| formula | density [g/cm³], experimental |
|---|---|
| (Ag0.79Co0.11)Co(H2O)2BP2O8(H2O)0.67 (hexagonal, X-ray density from cell) | 3.274 |
| NH4NO3 (solid, maximum density) | 1.73 |
| ZnI2 (R-3m, CdCl2 type) | 4.696 |
| Cs (listed as specific gravity) | 1.873 |
| Th3Al2 | 8.945 |
| Ag3AuS2 (P4122, uytenbogaardtite, X-ray density) | 8.3 |
| Mg4Al2(OH)12(CO3)(H2O)3 (P6322, quintinite-2H) | 2.14 |
| Pb9Sb8S21 (semseyite) | 6.03 |
| FeO(OH) (goethite, specific gravity, rounded) | 4.3 |
| Lu (printed as specific gravity) | 9.835 |
| KI (80 K) | 3.164 |
| ZnSiF6(H2O)6 (hexagonal) | 2.1 |
| NiSi2 (Fm-3m, C1) | 4.859 |
| Cs2O | 4.68 |
| GaSb (F-43m, zincblende, solid near melting point, 983 K) | 5.53 |
| Al2O3 (ceramic, 99.7% pure, grain size 4 um) | 3.95 |
| CaCO3 (R-3c, calcite, specific gravity of mineral) | 2.72 |
| LiNbO3 (Li-deficient) | 4.7 |
| HAl(UO2)4(PO4)4(H2O)16 (sabugalite) | 3.2 |
| Sm3Fe24.0Cr5.0H4.2 (C2/m, powder) | 7.73 |
| Li3PO4 (lithiophosphate) | 2.48 |
| MnGaF5(H2O)7 (relative to water at 20 C, 293 K) | 2.216 |
| Be (polycrystal, sintered) | 1.85 |
| Be3Al2Si6O18 (beryl, from specific gravity) | 2.7 |